Experimental results

Experiments find that AlN (ceramic, hot pressed, 1% porosity) has a longitudinal speed of sound of 10.72 km/s.
Experiment gives SiO2 (quartz) a longitudinal speed of sound of 5.7 km/s.